Laboratory data

Experiment gives FeTiO3 (Cr2O3 type) a melting point of 1640 K.
Experiments find that ZrO2 (I) has a melting point of 2980 K.
Experiments find that S has a melting point of 392 K.
Experiments find that GeSe2 has a melting point of 1010 K.
Experiment gives VOF3 a melting point of 573 K.
Experiment gives Co a melting point of 1770 K.
Experiment gives AsI3 a melting point of 414 K.
Experiments find that AsH3 (cubic) has a melting point of 156 K.
Experiments find that TiO2 (P42/mnm, rutile) has a melting point of 2110 K.
Experiments find that Ca2MgSi2O7 (tetragonal) has a melting point of 1740 K.
Experiment gives Pb3P4O13 (incongruent) a melting point of 973 K.
Experiments find that Cr4B (orthorhombic) has a melting point of 1920 K.
Experiment gives BeAl6O10 a melting point of 2180 K.
Experiment gives GeBr4 a melting point of 299 K.
Experiments find that N2H6SO4 has a melting point of 527 K.
Experiments find that CaCl2(H2O)6 has a melting point of 303 K.
Experiments find that KNO3 (hexagonal) has a melting point of 607 K.
Experiment gives OsF6 a melting point of 306 K.
Experiment gives BaNa4(P3O9)2 (incongruent) a melting point of 956 K.
Experiments find that Nb2N has a melting point of 2690 K.
Experiments find that HfB2 has a melting point of 3520 K.
Experiment gives TlGaTe2 (I4/mcm, TlSe type) a melting point of 1050 K.
Experiments find that Mg6Pd (F-43m, ρ-phase, incongruent, peritectic temperature) has a melting point of 973 K.
Experiment gives LiIO3 a melting point of 705 K.